Experimental results

AlAs (zincblende, for Al-As) was studied experimentally, and its bond length equals 2.43 Å.

CrSb2 (Pnnm, marcasite/loellingite type, for Sb-Sb, 298 K) was studied experimentally, and its bond length equals 2.833 Å.